Experimental results

When H3PO3 (relative to white phosphorus) is measured, the formation enthalpy is -230.5 kcal/mol.
When Br2(H2O)10 (solid, 298 K) is measured, the formation enthalpy is -700 kcal/mol.
Researchers measured HBO2 (III, orthorhombic (α), 298 K) and found that its formation enthalpy is -188.7 kcal/mol.
When Co(NH3)6Cl3 (298 K) is measured, the formation enthalpy is -268.7 kcal/mol.
Researchers measured Th2S3 (298 K) and found that its formation enthalpy is -258.6 kcal/mol.
Researchers measured CaSO4 (anhydrite, insoluble form, 298 K) and found that its formation enthalpy is -342.76 kcal/mol.
Researchers measured HfF4 (monoclinic, 298 K) and found that its formation enthalpy is -461.4 kcal/mol.
When Li2SiF6 (298 K) is measured, the formation enthalpy is -688.1 kcal/mol.